Na (near STP) by measurement -> density 0.968 g/cm³
Tb2O3 (Ia-3, cubic D5_3) by measurement -> density 7.81 g/cm³
Ti2InN (211 MAX phase, theoretical density from lattice parameters) by measurement -> density 6.54 g/cm³
CaTiSiO5 (titanite) by measurement -> density 3.52 g/cm³
CaTiO3 (perovskite type) by measurement -> density 4.032 g/cm³
ZnS (F-43m, sphalerite, mineral specific gravity) by measurement -> density 4 g/cm³
FeAl2(PO4)2(OH)2(H2O)6 (P-1, vauxite, calculated from X-ray cell) by measurement -> density 2.41 g/cm³
Al2(SeO4)3 (R-3, powder, rhombohedral, X-ray density) by measurement -> density 3.62 g/cm³
GeBi2Te4 (hexagonal) by measurement -> density 7.54 g/cm³
KGa(SO4)2(H2O)12 (alum) by measurement -> density 1.9 g/cm³
Pt0.6969Ir0.3031 (polycrystal, annealed) by measurement -> density 21.7 g/cm³
Eu2O3 by measurement -> density 7.29 g/cm³
Zr (P63/mmc, hcp) by measurement -> density 6.505 g/cm³
Fe3Al2Si3O12 (Ia-3d, almandine) by measurement -> density 4.33 g/cm³
SiO2 (quartz, rose quartz variety) by measurement -> density 2.65 g/cm³
Dy14(C2)2O2I24 (P-1, X-ray density, 293 K) by measurement -> density 5.942 g/cm³